Measured properties

As measured, Ta (5p1/2, for Ta) is found to have a core-level binding energy of 42 eV.
ZnO (2s, for Zn) was studied experimentally, and its core-level binding energy equals 1195 eV.
Pt (4s, for Pt) was studied experimentally, and its core-level binding energy equals 725.4 eV.
As measured, MgO (1s, relative to Fermi level of Mg metal, for Mg) is found to have a core-level binding energy of 1305.3 eV.
As measured, Au (4f7/2, surface-atom component of clean surface, for Au) is found to have a core-level binding energy of 83.6 eV.
FePO4 (O 1s, C 1s reference 285 eV, for O) was studied experimentally, and its core-level binding energy equals 531.7 eV.
As measured, In0.406Sn0.043O0.551 (film, 3d3/2, for In, 298 K) is found to have a core-level binding energy of 452 eV.
As measured, KBr (3d3/2, for Br) is found to have a core-level binding energy of 71.3 eV.
As (2p3/2, for As) was studied experimentally, and its core-level binding energy equals 1323.6 eV.
As measured, Th(SO4)2(H2O)9 (4f7/2, for Th) is found to have a core-level binding energy of 338.11 eV.
K3Rh(NO2)6 (1s, for N) was studied experimentally, and its core-level binding energy equals 404.3 eV.
InAs ((100) face, 3d, relative to valence band maximum, for As) was studied experimentally, and its core-level binding energy equals 40.72 eV.
As measured, TiC (2p3/2, for Ti) is found to have a core-level binding energy of 454.6 eV.
As measured, Al2O3 ((11-20) face, Al 2p, take-off angle 20 deg, C 1s at 284.8 eV, for Al) is found to have a core-level binding energy of 74 eV.
As measured, Fe2(SO4)3 (S 2p, C 1s reference 285 eV, for S) is found to have a core-level binding energy of 169.7 eV.
Zn (2s, for Zn) was studied experimentally, and its core-level binding energy equals 1196.7 eV.